Laboratory data

composition, source, standard entropy [J/(mol K)]
"Ga2Se3 (α, 298 K)", measured, 180
"NH4HF2 (orthorhombic, 298 K)", measured, 116